Bandgap
- NdMo6S8: 0 eV
- Ga4Pb4GeS12: 2.35 eV